Laboratory data

Task: give the experimental result for Sn (I41/amd, β-Sn, 298 K).
Answer: density 7.285 g/cm³

Q: What density has been measured for Ca5(PO4)3Cl (P63/m, chlorapatite, hexagonal, calculated from X-ray cell)?
A: 3.199 g/cm³.

Q: What density has been measured for CaMg(CO3)2 (dolomite, approximate, 298 K)?
A: 2.9 g/cm³.

Q: What density has been measured for ZrC0.57N0.33 (Fm-3m, polycrystal, NaCl type)?
A: 6.775 g/cm³.